Bandgap
- HgTlS₂: 1.28 eV
- BaHgSnS₄: 2.77 eV